- Al: plasma energy (experimental) 12.04 eV